The band gap in calcium pyroniobate amounts to approximately 4.3 eV.

What is the band gap of NbRh? It has none, as it is a metal.